Reported measurements

Ga2O3 (C2/m, β, donor, Ga site, for Si) was studied experimentally, and its defect level below the conduction band equals 30 meV.
GaP (donor, optical ionization energy, from 1s-2p(+/-) transition plus fitted 2p(+/-) binding energy, for Si) was studied experimentally, and its defect level below the conduction band equals 88.4 meV.
GaAs (donor, for Ge) was studied experimentally, and its defect level below the conduction band equals 5.9 meV.
As measured, C (Fd-3m, diamond, donor, for P) is found to have a defect level below the conduction band of 600 meV.
As measured, SiC (6H, donor, k2 site, for N) is found to have a defect level below the conduction band of 142 meV.
GaAs (donor, As site, for Se) was studied experimentally, and its defect level below the conduction band equals 5.816 meV.
As measured, Si (donor, ground state A1, for As) is found to have a defect level below the conduction band of 53.7 meV.
ZnO (donor, second ionization, approximate, for Zn interstitial) was studied experimentally, and its defect level below the conduction band equals 170 meV.
As measured, ZnSe (donor, Zn site, for In) is found to have a defect level below the conduction band of 28.2 meV.
GaP (donor, P site, for O) was studied experimentally, and its defect level below the conduction band equals 895.5 meV.
As measured, Si (donor, substitutional, ground state 1s(A1), for Sb) is found to have a defect level below the conduction band of 42.77 meV.
Ga2O3 (C2/m, β, donor, Ga site, for Ge) was studied experimentally, and its defect level below the conduction band equals 30 meV.